Values from experiment

## CsPbBr3 (Pnma, high-pressure orthorhombic Pbnm, to amorphous)
Measured results
transition pressure: 2.4 GPa

## MgV2O6 (second structural transition, from the first high-pressure phase)
Measured results
transition pressure: 17.3 GPa

## P (Cmce, black, A17, to rhombohedral A7)
Measured results
transition pressure: 4.2 GPa

## Fe (Im-3m, α (bcc), to ε-Fe)
Measured results
transition pressure: 13.3 GPa

## SiO2 (β-quartz, to α-quartz, 1088 K)
Measured results
transition pressure: 1 GPa

## CaCO3 (calcite I, to calcite II, 298 K)
Measured results
transition pressure: 1.45 GPa

## Ag3Co(CN)6 (P-31m, trigonal, to monoclinic phase, shear-sensitive)
Measured results
transition pressure: 0.3 GPa

## CsMnO4 (I, to II, 373 K)
Measured results
transition pressure: 1.26 GPa

## SmS (gold, to magnetically ordered metallic state, approximate, 3 K)
Measured results
transition pressure: 2 GPa

## Cs (oC16 (Cs-V), to hP4-La type (Cs-VI), 298 K)
Measured results
transition pressure: 72 GPa

## TiO2 (P42/mnm, rutile, onset under uniaxial shock (Hugoniot), approximate, to high-pressure phase, possibly fluorite type, along [110])
Measured results
transition pressure: 17 GPa

## CaCO3 (CaCO3-III, to CaCO3-VI, read from fitted phase boundary, 750 K)
Measured results
transition pressure: 10.8 GPa